{"formula": "CaMoO4 (tetragonal)", "source": "experimental", "standard entropy [J/(mol K)]": 123}